Values from experiment

- NaTaCl6 (table footnote: melts with decomposition): melting point (measured) 470 °C
- Cr3Si (Pm-3n, A15): melting point (measured) 1750 °C